Experiment gives AgPb4Sb4S10 (at 640 nm, zoubekite, R2, anisotropic section) a reflectance of 41 %.